Laboratory data

By experiment, one obtains for TmVO4 (tetragonal) a unit cell of a = 7.01 Å, c = 6.22 Å.